Rb2Pd(CN)4(H2O) (Pnna, directly measured density) by measurement -> density 2.56 g/cm³
Mn2SiO4 (olivine, 298 K) by measurement -> density 4.129 g/cm³
Dy (listed as specific gravity) by measurement -> density 8.54 g/cm³
CdGaInS4 (hexagonal) by measurement -> density 4.23 g/cm³
NaNbO3 (Pbcm, lueshite, X-ray density) by measurement -> density 4.575 g/cm³
CoSiF6(H2O)6 (trigonal, 292 K) by measurement -> density 2.113 g/cm³
Cr2O3 (rhombohedral) by measurement -> density 5.25 g/cm³
Cd4SiSe6 (α, monoclinic, X-ray density) by measurement -> density 5.571 g/cm³